Values from experiment

As measured, FeAs (300 K) is found to have a density of 7.8 g/cm³.
Xe2F3AsF6 was studied experimentally, and its density equals 3.6 g/cm³.
As measured, Al2O3 (listed as bulk density) is found to have a density of 4 g/cm³.
As measured, PtSe2 (P-3m1) is found to have a density of 9.5 g/cm³.